Measured properties

## Ge (Fd-3m, diamond, single-crystal (C11-C12)/2, not polycrystal average, 300 K)
Measured results
shear modulus: 40.4 GPa

## (BiS)1.2(TiS2)2 (polycrystal, textured, interlayer shear, from slower transverse mode, in the basal plane)
Measured results
shear modulus: 8.3 GPa

## Ni (polycrystal, nanocrystalline electrodeposit, grain size 30 nm, quasi-isotropic)
Measured results
shear modulus: 82.06 GPa

## U (polycrystal)
Measured results
shear modulus: 84 GPa

## Au (polycrystal)
Measured results
shear modulus: 27.44 GPa

## TiC
Measured results
shear modulus: 188.51 GPa

## Al2O3 (corundum, isotropic polycrystalline average)
Measured results
shear modulus: 162.1 GPa

## CaTiO3 (perovskite, isotropic aggregate value)
Measured results
shear modulus: 104 GPa

## LiIO3 (hexagonal, Hill average of single-crystal elastic constants, 298 K)
Measured results
shear modulus: 22.53 GPa

## Fe (polycrystal)
Measured results
shear modulus: 82.32 GPa

## Cu (polycrystal, wire, after plastic stretching by about 10%)
Measured results
shear modulus: 41.8 GPa

## UO2 (cubic)
Measured results
shear modulus: 74.12 GPa